Values from experiment

formula, source, unit cell
"Er9.33(SiO4)6O2 (P63/m, powder, apatite)", measured, "a = 9.32 Å, c = 6.69 Å"
Cs2LiBi(NO2)6 (J2_1 or related cubic structure), measured, a = 10.96 Å